Si (acceptor, assignment uncertain, for Pt) by measurement -> defect level above the valence band 0.34 eV
Ge (acceptor, 0/-, substitutional, for Au) by measurement -> defect level above the valence band 0.14 eV
ZnSe (copper centre, for Cu) by measurement -> defect level above the valence band 0.72 eV
Ge (acceptor, for Au, 300 K) by measurement -> defect level above the valence band 0.47 eV
Ge (for Cu) by measurement -> defect level above the valence band 0.32 eV
Si (donor, for Co) by measurement -> defect level above the valence band 0.4 eV
GaAs (double acceptor (2-/-), substitutional on cation site, for Ni) by measurement -> defect level above the valence band 1.1 eV
Si (donor, substitutional Pt, for Pt) by measurement -> defect level above the valence band 0.32 eV